Measured properties

compound & method & refractive index \\
\hline
NaMnOHPO4(H2O)2 (at 589 nm, greatest principal value) & experiment & 1.737 \\
KBr (at 21180 nm, 293 K) & experiment & 1.4866 \\
GaAs (F-43m, at 870 nm, zincblende, approximate, near band-gap wavelength) & experiment & 3.6 \\
PbS & experiment & 3.7 \\
GaP (at 540 nm) & experiment & 3.45 \\
Cs2SeO4 (at 656 nm, middle principal value) & experiment & 1.5965 \\
Ba2Na4CeFeNb2Si8O28(H2O)5 (at 589 nm, ilimaussite, along c) & experiment & 1.695 \\
ZnS (at 589 nm, uniaxial, in the basal plane) & experiment & 2.356 \\
Si35N3O62 (amorphous, film, PECVD film at 300 C, Auger composition, hydrogen not counted, 298 K) & experiment & 1.45 \\
AlN & experiment & 2.15 \\
CaCO3 (at 589 nm, uniaxial negative polymorph, along c) & experiment & 1.486 \\
SiO2 (at 632 nm, quartz, in the basal plane) & experiment & 1.54 \\
CaP2O6 (at 589 nm, uniaxial form, in the basal plane) & experiment & 1.595 \\
CaCO3 (R-3c, at 589 nm, calcite, mean refractive index over directions) & experiment & 1.572 \\
Si (at 611 nm) & experiment & 3.91 \\
MgF2 (infrared range) & experiment & 1.37 \\
CsCl (at 538 nm) & experiment & 1.644 \\
AgCl (at 3000 nm) & experiment & 2 \\
Be3Al2Si6O18 (at 589 nm, beryl, flux-grown synthetic emerald, along c) & experiment & 1.562 \\
NaFePO4 (at 589 nm, middle principal value) & experiment & 1.695 \\
NiCl2(H2O)6 (at 589 nm, 298 K) & experiment & 1.57 \\
KFe(SO4)2 (at 589 nm, yavapaiite, middle principal value) & experiment & 1.684 \\
Ge (film, indicative value, depends on deposition) & experiment & 4.05 \\
ZnS (uniaxial form, in the basal plane) & experiment & 2.354 \\
(K2S5O6)3(H2O)2 (at 589 nm, middle principal value) & experiment & 1.63 \\
Nd (film, at 395 nm, evaporated) & experiment & 0.89 \\
Na3K6Ti2Al2Si8O26Cl3 (C2/m, at 589 nm, altisite, least principal value) & experiment & 1.601 \\
Ni2Si (film, at 619.9 nm, polycrystalline film) & experiment & 2.075 \\
TlHSO4 (at 589 nm, α, least principal value) & experiment & 1.682 \\
Li2NaPO4 (at 589 nm, greatest principal value) & experiment & 1.541 \\
CaWO4 (I41/a, at 589 nm, scheelite, in the basal plane) & experiment & 1.9208 \\
SiO2 (C2/c, coesite, single value) & experiment & 1.596 \\